Measured properties

| compound | Young's modulus [GPa], measured |
|---|---|
| Si (film, epitaxial-reactor polysilicon, 15 um thick) | 143 |
| Cu (Fm-3m, fcc) | 120 |
| Al3Mg2 (β, 298 K) | 68 |
| Si (p-type, strain gauge, along [111]) | 186 |
| Si ((111) face, in-plane modulus of (111) plane, from elastic compliances) | 169 |
| C (graphite, filament, along its axis) | 750 |
| C (diamond) | 1050 |
| Si3N4 (ceramic, unreinforced matrix, 100% dense) | 300 |
| Sc | 79.4 |
| MgO (cubic) | 317 |
| WC | 696 |
| Zn (P63/mmc, hcp, in the basal plane) | 109 |
| Ti | 109 |
| Ni (polycrystal, approximate value) | 200 |
| Cu (along [100]) | 67.1 |
| BN (cubic) | 900 |
| GaN (P63mc, wurtzite) | 343 |
| InP (along [100]) | 60.7 |
| Fe (α, bcc, along [100]) | 132 |
| TiO2 (ceramic) | 280 |
| NaCl | 38.96 |
| Si3N4 (ceramic, hot-pressed with MgO additive, 0.7% porosity, static modulus, 298 K) | 334 |
| Cu (storage modulus, DMA reference material, 294 K) | 114 |
| C (diamond, indenter tip) | 1141 |